Reported measurements

In the laboratory, KNbO3 (perovskite (E2_1), indexed as cubic perovskite type) shows a unit cell of a = 4.02 Å.